Experimental results

Measurements on Si (Fd-3m, diamond, substrate under MnSi film, 298 K) yield a zone-centre LO phonon of 520 cm⁻¹.

By experiment, one obtains for CsBr (Pm-3m, CsCl type) a zone-centre LO phonon of 113 cm⁻¹.